Values from experiment

composition, source, magnetic order
GdBrH, measured, antiferromagnetic
Ce (cph), measured, antiferromagnetic